Values from experiment

## ZnS (F-43m, cubic ZnS structure)
Experimental results
elastic constant C44: 46.2 GPa

## TbB6 (200 K)
Experimental results
elastic constant C44: 39 GPa

## PbSe (Fm-3m, rock salt, 298 K)
Experimental results
elastic constant C44: 15.9 GPa

## SiO2 (quartz, trigonal, 298 K)
Experimental results
elastic constant C44: 58.2 GPa

## C (Fd-3m, diamond, 13C isotope (99.2%))
Experimental results
elastic constant C44: 577.6 GPa

## RbI (Fm-3m, rock-salt, 300 K)
Experimental results
elastic constant C44: 2.9 GPa

## Ag0.9267Mg0.0733 (298 K)
Experimental results
elastic constant C44: 45.2 GPa

## Fe (cubic, 293 K)
Experimental results
elastic constant C44: 116.5 GPa

## LiH (Fm-3m, NaCl type, 7Li isotope, 298 K)
Experimental results
elastic constant C44: 46.2 GPa

## Al
Experimental results
elastic constant C44: 32 GPa

## Pb (Fm-3m, fcc, 296 K)
Experimental results
elastic constant C44: 14.98 GPa

## U (α, orthorhombic)
Experimental results
elastic constant C44: 124 GPa

## TeO2 (paratellurite, constant electric field)
Experimental results
elastic constant C44: 26.5 GPa

## CdF2
Experimental results
elastic constant C44: 20.59 GPa

## Cu3Au (Pm-3m, L12)
Experimental results
elastic constant C44: 66.3 GPa

## Pb (cubic, 298 K)
Experimental results
elastic constant C44: 14.8 GPa

## Mg1.7Fe0.22SiH0.16O4 (Fd-3m, hydrous ringwoodite (γ))
Experimental results
elastic constant C44: 112 GPa

## Y (P63/mmc, hcp, 300 K)
Experimental results
elastic constant C44: 24.31 GPa

## Zn (hexagonal, adiabatic, 298 K)
Experimental results
elastic constant C44: 38 GPa

## GaAs (F-43m, zincblende, recommended value, 77 K)
Experimental results
elastic constant C44: 59.9 GPa

## NaCl (293 K)
Experimental results
elastic constant C44: 12.6 GPa

## Mg1.834Fe0.166SiO4 (olivine, 298 K)
Experimental results
elastic constant C44: 66.7 GPa

## Xe (Fm-3m, fcc, 10 K)
Experimental results
elastic constant C44: 2.95 GPa

## Ti0.862Cr0.138 (Im-3m, bcc, 300 K)
Experimental results
elastic constant C44: 44.2 GPa